## AgGaGe2S6 (orthorhombic, after annealing)
Measured results
band gap: 2.9 eV

## BeO (P63mc, wurtzite, direct, 77 K)
Measured results
band gap: 10.6 eV

## ZnO (A exciton energy plus binding energy, forming gas annealed, photoluminescence, 10 K)
Measured results
band gap: 3.4 eV

## BiOCl (P4/nmm, PbFCl type, indirect, approximate)
Measured results
band gap: 3.2 eV

## Mg0.36Zn0.64O
Measured results
band gap: 4.2 eV

## Bi2O3 (tetragonal)
Measured results
band gap: 2.8 eV

## CuInTe2 (I-42d, chalcopyrite)
Measured results
band gap: 1.0 eV

## PbS (Fm-3m, rock-salt, direct, thermal gap, 300 K)
Measured results
band gap: 0.4 eV

## ZnTe (low temperature, literature value used for acceptor depths)
Measured results
band gap: 2.4 eV

## InN (film, hexagonal, A gap, extrapolated to zero electron density, corrected for band filling, spectroscopic ellipsometry)
Measured results
band gap: 0.7 eV

## PbSe (direct, 0 K)
Measured results
band gap: 0.1 eV

## Gd2Cl3 (from slope of log resistivity vs 1/T, resistivity versus temperature)
Measured results
band gap: 0.8 eV

## K2.5Sb8.5Se14
Measured results
band gap: 0.8 eV

## InAs (cubic, 300 K)
Measured results
band gap: 0.4 eV

## Li2La2Ti3O10 (powder)
Measured results
band gap: 3.6 eV

## Ru0.5Pd0.5Sb3 (skutterudite, approximate)
Measured results
band gap: 0.6 eV

## VO2
Measured results
band gap: 0.8 eV

## ZnSe (cubic, 0 K value, 0 K)
Measured results
band gap: 2.8 eV

## Cs3Sb2I9 (film, layered)
Measured results
band gap: 2.0 eV

## CdS (P63mc, greenockite)
Measured results
band gap: 2.4 eV

## GaAs (direct, high-purity undoped, optical absorption, 185 K)
Measured results
band gap: 1.5 eV

## CuInGeSe4 (tetragonal)
Measured results
band gap: 1.3 eV

## TiO2 (Pbca, brookite)
Measured results
band gap: 3.0 eV

## Te (298 K)
Measured results
band gap: 0.3 eV

## Ga0.9In0.1As
Measured results
band gap: 1.3 eV

## TiO2 (298 K)
Measured results
band gap: 3.1 eV

## WS2 (bulk)
Measured results
band gap: 1.4 eV

## SiC (hexagonal α, indirect)
Measured results
band gap: 3.0 eV

## LiF (approximate value)
Measured results
band gap: 14.0 eV

## Cu2O
Measured results
band gap: 1.9 eV

## GaN (P63mc, wurtzite, 300 K)
Measured results
band gap: 3.4 eV

## In0.53Al0.19Ga0.28As
Measured results
band gap: 1.0 eV